Measured properties

AcOF (Fm-3m, cubic, CaF2 type) by measurement -> unit cell a = 5.93 Å
K2CeO3 (hexagonal cell) by measurement -> unit cell a = 3.59 Å
Sn19.3Cu4.7P22I8 (Pm-3n, type I clathrate) by measurement -> unit cell a = 10.847 Å
Bi0.9Nd0.1FeO3 (R3c, powder, rhombohedral R3c) by measurement -> unit cell a = 5.572 Å, c = 13.805 Å
HgS (cinnabar) by measurement -> unit cell a = 4.15 Å, c = 9.51 Å
CaZn2(AsO4)2(H2O) (prosperite) by measurement -> unit cell a = 19.238 Å, b = 7.731 Å, c = 9.765 Å
NaB15 by measurement -> unit cell a = 5.847 Å, b = 8.415 Å, c = 10.298 Å
SiV3 (Pm-3n, A15, with 0.25% Fe, Mn) by measurement -> unit cell a = 4.722 Å